Experimental results

compound & method & activation energy of diffusion [kcal/mol] \\
\hline
SiO2 (amorphous, fused silica, water diffusion with reaction to SiOH, effective diffusion coefficient, for H2O) & experiment & 18 \\
Ge (Fd-3m, diamond, for Ge) & experiment & 68.5 \\
Au0.97Ag0.03 (interdiffusion, for Ag) & experiment & 38.5 \\
Si (for Si, 1498 to 1673 K) & experiment & 110 \\
Al (initial alloy 0.50 at% Si, for Si, 738 to 873 K) & experiment & 30.55 \\
Ti (polycrystal, β, first of two Arrhenius terms, for Mo, 1173 to 1873 K) & experiment & 43 \\
Ti (polycrystal, β, 98.94% pure, for Zr, 1193 to 1773 K) & experiment & 35.4 \\
H2O (ice, self-diffusion, for H2O) & experiment & 14.1 \\
La (polycrystal, β, for La, 933 to 1113 K) & experiment & 45.1 \\
Ti (polycrystal, β, high-energy term of two-exponential fit, for Mn, 1203 to 1923 K) & experiment & 64.5 \\
Cd (for Zn, along c, 428 to 593 K) & experiment & 18.03 \\
LiF (self-diffusion, for Li) & experiment & 43 \\
AgCl (pure, for Cl, 603 to 713 K) & experiment & 37 \\
Ag (infinite dilution, for Sb) & experiment & 38.3 \\
UO2 (ceramic, sintered, annealed in H2, apparent, for Xe, 1073 to 1873 K) & experiment & 70 \\
ZrN (Fm-3m, polycrystal, rock-salt, chemical diffusion, for N, 1623 to 1973 K) & experiment & 60 \\
Fe (γ, for N, 1373 K) & experiment & 34 \\
PbO (for Pb) & experiment & 66.6 \\
Th (polycrystal, α, for U, 973 to 1153 K) & experiment & 79.3 \\
Cu (Fm-3m, fcc, for Cu) & experiment & 47.1 \\
Al (Fm-3m, fcc, 0.50 at.% Si, for Si, 738 to 873 K) & experiment & 30.55 \\
Pr (polycrystal, α, for Au, 923 to 1053 K) & experiment & 19.7 \\
Ta (true diffusion coefficient, free of surface effects, for H, 253 to 573 K) & experiment & 3.23 \\
Si (for He, 1443 to 1480 K) & experiment & 29 \\